Take the band gap of SrB₆ to be 1.0 eV.

La₃Ru₈B₆ is a metallic conductor, and has no band gap.